AuZn3 is metallic, so its band gap is 0 eV.

Au0.5Pt0.5 is a metallic conductor, and has no band gap.